Experimental results

According to lab measurements, Tl (isothermal) has a bulk modulus of 37 GPa.
According to lab measurements, Ta (Im-3m, bcc) has a bulk modulus of 191 GPa.